Values from experiment

| formula | cohesive energy [kcal/mol], measured |
|---|---|
| Ag (heat of sublimation at 298 K, 298 K) | 68.4 |
| Ru (enthalpy of atomization at 300 K, 300 K) | 154 |
| Mg (atomization energy) | 35.2 |
| Ag | 69.1 |